- BaTiO3 (ceramic, undoped, poled, 92.4% dense): piezoelectric coefficient d33 (experimental) 106 pC/N